Reported measurements

compound & method & melting point [°C] \\
\hline
Al2O3 (coating material, at least 98% pure) & experiment & 2050 \\
Tl2LaCl5 (incongruent, 3% Ce-doped) & experiment & 520 \\